{"formula": "Ni2Si", "source": "experimental", "heat of fusion [kJ/mol]": 54.3}
{"formula": "CaF2", "source": "experimental", "heat of fusion [kJ/mol]": 29.73}